Measured properties

| compound | Schottky barrier for electrons [eV], measured |
|---|---|
| GaP (n-type, with Cu, 300 K) | 1.2 |
| InP (epitaxial contact, As-stabilized surface, with Ag) | 0.38 |
| GaAs (approximate, unannealed contact, with Pt) | 0.9 |
| GaAs ((110) face, in situ cleaved, n-type, with Au) | 0.98 |